Co(NO3)2(H2O)6 (approximate) was studied experimentally, and its melting point equals 55 °C.